As measured, HfO2 (film, nanocrystalline, localized band-edge state, uncertainty 0.2 eV, for grain-boundary bonding distortion) is found to have a defect level below the conduction band of 0.6 eV.
CdTe (for Te vacancy) was studied experimentally, and its defect level below the conduction band equals 0.54 eV.
GaN (film, acceptor, n-type, 10 MeV electron irradiated, proposed identity, for N interstitial) was studied experimentally, and its defect level below the conduction band equals 1 eV.
Si (donor, for Re) was studied experimentally, and its defect level below the conduction band equals 0.35 eV.
As measured, GaAs (deep donor level EL2, near midgap, for EL2 (As antisite-related defect)) is found to have a defect level below the conduction band of 0.76 eV.
As measured, Si (-/2- transition, for divacancy) is found to have a defect level below the conduction band of 0.23 eV.
Si (hydrogen-related donor, neutron-transmutation-doped float-zone Si grown in hydrogen, for H) was studied experimentally, and its defect level below the conduction band equals 0.12 eV.
As measured, C (diamond, donor, substitutional N, optical threshold, type Ib, for N) is found to have a defect level below the conduction band of 1.7 eV.
As measured, GaN (carbon-related, for C) is found to have a defect level below the conduction band of 0.11 eV.
As measured, Si (amorphous, film, hydrogenated a-Si:H, P-doped, doubly occupied D- state, peak of distribution, for dangling bond) is found to have a defect level below the conduction band of 0.52 eV.
As measured, Si (donor, for Mg) is found to have a defect level below the conduction band of 0.25 eV.
GaAs (EL2, double donor, emission energy, melt-grown semi-insulating, possibly complexed antisite, for As antisite) was studied experimentally, and its defect level below the conduction band equals 0.82 eV.